Reported measurements

compound, source, Young's modulus [GPa]
"BN (ceramic, α, hot-pressed, along perpendicular to hot-pressing direction, 623 K)", lab-measured, 23.83
"Fe (α, along [100])", lab-measured, 135